Laboratory data

compound & method & density [g/cm³] \\
\hline
Cs2CoCl4 (Pnma, K2SO4 type) & experiment & 3.3 \\
K6Gd4(SO4)9(H2O)8 (298 K) & experiment & 3.2 \\
Pu (α, monoclinic, 294 K) & experiment & 20 \\
B4C (ceramic, listed as bulk density) & experiment & 2.5 \\
CuHgSCl (orthorhombic, from X-ray cell, 295 K) & experiment & 6.2 \\
Fe2Si2O6 (ferrosilite (orthorhombic)) & experiment & 4 \\
BiSI (Pnma, paraelectric phase I) & experiment & 6.8 \\
Pt (99.9% purity) & experiment & 21 \\
Pb3Al9(PO4)4(SO4)2(OH)18 (R-3m, orpheite, X-ray density) & experiment & 4 \\
Er2(SO4)3 & experiment & 3.7 \\
Ca3Fe2(SiO4)3 (Ia-3d, andradite, approximate, near-pure mineral, from specific gravity) & experiment & 3.8 \\
Pd4Se (P-421c) & experiment & 11 \\